{"formula": "Ca3Al2Si3O12 (garnet, adiabatic)", "source": "lab-measured", "bulk modulus [GPa]": 169}
{"formula": "SnO2 (P42/mnm, cassiterite, isothermal)", "source": "lab-measured", "bulk modulus [GPa]": 200}